Reported measurements

Researchers measured ZnTe and found that its heat capacity is 11.9 cal/(mol K). When Na2CO3 (constant value given for the range, 288 to 371 K) is measured, the heat capacity is 28.9 cal/(mol K). Researchers measured Fe (α, 298 K) and found that its heat capacity is 6 cal/(mol K). When InN (298.15 K) is measured, the heat capacity is 9.96 cal/(mol K). Researchers measured MgSiO3 (pyroxene, 300 K) and found that its heat capacity is 19.62 cal/(mol K). Researchers measured SiO2 (α-quartz, 300 K) and found that its heat capacity is 10.703 cal/(mol K). When LiBr (298 K) is measured, the heat capacity is 11.69 cal/(mol K). When Ni0.4667Se0.5333 (298.15 K) is measured, the heat capacity is 6.133 cal/(mol K). When FeSi2.33 (293 K) is measured, the heat capacity is 17.6 cal/(mol K). Researchers measured Yb (298.15 K) and found that its heat capacity is 6.39 cal/(mol K). Researchers measured KNO2 (rhombic, 298 K) and found that its heat capacity is 25.67 cal/(mol K). Researchers measured FeSi2 (β-lebeauite, 298 K) and found that its heat capacity is 15.79 cal/(mol K).